Reported measurements

By experiment, one obtains for Sr2NiTeO6 (C2/m, powder, monoclinic double perovskite) a Néel temperature of 35 K. Measurements on GdSi2 yield a Néel temperature of 27 K. Measurements on Pr (P63/mmc, α-dcph, commensurate order) yield a Néel temperature of 0.06 K. Measurements on LuCrO3 (orthorhombic perovskite) yield a Néel temperature of 112 K. By experiment, one obtains for ErNi2B2C a Néel temperature of 5.8 K. By experiment, one obtains for NiF2 (body-centered tetragonal) a Néel temperature of 74 K. Measurements on TbMnO3 (Pnma, GdFeO3 type perovskite, approximate, onset of incommensurate sinusoidal order) yield a Néel temperature of 42 K. Measurements on PrCu2Si2 (I4/mmm, ThCr2Si2 type) yield a Néel temperature of 22.5 K. Measurements on MnF2 (P42/mnm, rutile) yield a Néel temperature of 66.5 K. By experiment, one obtains for Ru2FeSi (Heusler, L21/B2) a Néel temperature of 280 K. Measurements on Rb2FeCl5(H2O) (orthorhombic) yield a Néel temperature of 10 K. Measurements on GdH2.2 (fcc) yield a Néel temperature of 28 K. Measurements on Cu3Ho(SeO3)2O2Cl (Pmmn, powder, francisite) yield a Néel temperature of 37 K. By experiment, one obtains for UIr2Si2 (P4/nmm, CaBe2Ge2 type) a Néel temperature of 6 K. Measurements on NaFeAs yield a Néel temperature of 41 K. Measurements on TlMnF3 yield a Néel temperature of 76.5 K. By experiment, one obtains for Sr2IrO4 (canted antiferromagnet with weak ferromagnetism, approximate) a Néel temperature of 240 K. Measurements on UNi2Al3 (incommensurate spin-density wave) yield a Néel temperature of 4.6 K. By experiment, one obtains for DyCo2Ge2 a Néel temperature of 14 K. Measurements on Fe2(SO4)3 (monoclinic) yield a Néel temperature of 28.7 K. Measurements on Sr11La3Cu24O41 yield a Néel temperature of 3 K. Measurements on BaNd2O4 (powder, one of two Nd sites orders) yield a Néel temperature of 1.7 K. Measurements on GdNi2B2C yield a Néel temperature of 19.4 K. By experiment, one obtains for NdRh4B4 (upper of two magnetic transitions) a Néel temperature of 1.55 K.